{"formula": "Pb (approximate rounded value)", "source": "experimental", "bulk modulus [GPa]": 50}
{"formula": "HoNi2B2C (298 K)", "source": "experimental", "bulk modulus [GPa]": 199}
{"formula": "CaSiO3 (Pm-3m, cubic perovskite, extrapolated to zero pressure, with K' = 4.8)", "source": "experimental", "bulk modulus [GPa]": 232}
{"formula": "In (298 K)", "source": "experimental", "bulk modulus [GPa]": 39.23}
{"formula": "NaI (polycrystal, cubic, polycrystalline average calculated from single-crystal elastic data, 293 K)", "source": "experimental", "bulk modulus [GPa]": 15}
{"formula": "AgCl (adiabatic, 298 K)", "source": "experimental", "bulk modulus [GPa]": 44.1}
{"formula": "LiBr (Fm-3m, rocksalt, isothermal, from compiled compressibilities, 298 K)", "source": "experimental", "bulk modulus [GPa]": 23.8}
{"formula": "Si (cubic)", "source": "experimental", "bulk modulus [GPa]": 100}
{"formula": "KTaO3 (cubic perovskite, adiabatic)", "source": "experimental", "bulk modulus [GPa]": 235}
{"formula": "Al2O3 (sapphire)", "source": "experimental", "bulk modulus [GPa]": 236}
{"formula": "I2", "source": "experimental", "bulk modulus [GPa]": 8.4}
{"formula": "Mg2SiO4 (Pnma, forsterite, adiabatic, Voigt-Reuss-Hill average, 298 K)", "source": "experimental", "bulk modulus [GPa]": 128.2}
{"formula": "SiO2 (quartz)", "source": "experimental", "bulk modulus [GPa]": 37.12}
{"formula": "NaAlSi3O8 (albite, adiabatic, 298 K)", "source": "experimental", "bulk modulus [GPa]": 56.9}
{"formula": "FeAl2O4 (hercinite, adiabatic)", "source": "experimental", "bulk modulus [GPa]": 210.3}
{"formula": "P (Cmce, black phosphorus)", "source": "experimental", "bulk modulus [GPa]": 32.5}